Laboratory data

Mo (electrical conductivity) | measured | resistivity 5.6 μΩ cm